Reported measurements

Researchers measured InAs (F-43m, zinc blende, direct, 0 K) and found that its band gap is 0.41 eV.
Researchers measured ZnS (F-43m, zincblende, direct) and found that its band gap is 3.7 eV.
Researchers measured InAs0.8P0.2 (direct, printed as Eg0, apparently the zero-temperature gap) and found that its band gap is 0.63 eV.
Researchers measured AgPbSbS3 (freieslebenite) and found that its band gap is 1.5 eV.
When RbGaGeSe4 (orthorhombic) is measured, the band gap is 2.18 eV.
When Zn0.77Mg0.23O (film, approximate value) is measured, the band gap is 3.6 eV.
Researchers measured Cd4GeS6 and found that its band gap is 2.52 eV.
When P (bulk phosphorene (black phosphorus), bulk, 298 K) is measured, the band gap is 0.3 eV.
When GaAs (0 K value from fit of gap against temperature, 0 K) is measured, the band gap is 1.52 eV.
When InN (P63mc, wurtzite) is measured, the band gap is 0.7 eV.
Researchers measured Y4GaSbS9 (orthorhombic) and found that its band gap is 2.06 eV.
Researchers measured SrMg3SiN4 (Na[Li3SiO4] type) and found that its band gap is 3.9 eV.
When Zn1.44GeN2.08O0.38 (approximate value) is measured, the band gap is 2.7 eV.
When GaP (F-43m, zincblende, indirect, X, 300 K) is measured, the band gap is 2.26 eV.
Researchers measured InAs (F-43m, zincblende, direct, 0 K) and found that its band gap is 0.4 eV.
When BiCuSeO (P4/nmm, film, ZrCuSiAs type, approximate) is measured, the band gap is 1.0 eV.
When CuBr (F-43m, γ, zincblende, direct) is measured, the band gap is 3.08 eV.
Researchers measured CdSe (direct, 13 K) and found that its band gap is 1.82 eV.
When RbF (approximate value) is measured, the band gap is 10.0 eV.
When AlN (direct, 0 K) is measured, the band gap is 6.25 eV.
When CuInSnS4 (film, spray-pyrolysed) is measured, the band gap is 1.1 eV.
When Ca2FeReO6 (monoclinic double perovskite, approximate, below 150 K, photoelectron spectroscopy) is measured, the band gap is 0.05 eV.
When ZnS (direct) is measured, the band gap is 3.91 eV.
Researchers measured GaN (film, Mg-doped MOVPE layer, compressive biaxial strain, reflection, 4 K) and found that its band gap is 3.51 eV.